Values from experiment

formula & method & monoclinic angle β [°] \\
\hline
Cu2V2O7 (ziesite (β)) & experiment & 110.25 \\
(UO2)4Cl2O2(OH)2(H2O)10 & experiment & 105.8 \\
Pb2GaF2(SeO3)2Cl (monoclinic) & experiment & 110.39 \\
PtI2 (β) & experiment & 102.76 \\
CaSiO3 (parawollastonite, 298 K) & experiment & 95.4 \\
Ca5(PO4)3Cl (chlorapatite, monoclinic) & experiment & 120 \\
MoO2Cl2(POCl3) & experiment & 115.9 \\
Fe6(PO4)(OH)11(H2O) (gladiusite) & experiment & 90 \\
Rb2Mo3O10 (K2Mo3O10 type) & experiment & 99 \\
CuClSe2 (monoclinic) & experiment & 90.4 \\
IrU (B-centred monoclinic cell, Z = 16) & experiment & 90.16 \\
Na2Cr2O7(H2O)2 & experiment & 95 \\
KCeP4O12 (α) & experiment & 92.35 \\
Ca2Al4Si4O15(OH)2(H2O)4 (partheite) & experiment & 91.55 \\
K2Al3Li2AlSi7O20(OH)4 (lepidolite, 2M2 mica) & experiment & 98 \\
MnHAsO4(H2O) (krautite) & experiment & 96.5 \\
CaMg(SiO3)2 (diopside, acute angle setting) & experiment & 74.2 \\
CsH2PO4 (monoclinic, paraelectric, non-primitive B2_1/m setting, doubled cell, 298 K) & experiment & 90.22 \\
AgCuF3 (monoclinic distorted perovskite) & experiment & 91.2 \\
CaFeAlSiO6 (esseneite, 298 K) & experiment & 105.8 \\
Hg3Te2UCl6 (monoclinic, 153 K) & experiment & 91.53 \\
YBO3 (H-YBO3 (high-temperature, vaterite-type)) & experiment & 115.4 \\
Ca3MgSi2O8 (merwinite) & experiment & 92 \\
ZrO2 (monoclinic, 537 K) & experiment & 99.18 \\
P4S7 & experiment & 92.7 \\
K3Ga3(Ge4.95Si2.05)Se20 (monoclinic) & experiment & 90.531 \\
N2H4 (solid, monoclinic) & experiment & 109.5 \\
Rb2U2O5Cl4(H2O)2 & experiment & 111.74 \\
MnHo4S7 (monoclinic, Y5S7 type) & experiment & 105.48 \\
K5Cr10F31 & experiment & 109.24 \\
PbSe2O5 (monoclinic) & experiment & 90.33 \\
Pt6Si5 (Pt6Si5 type (mP22)) & experiment & 86.6 \\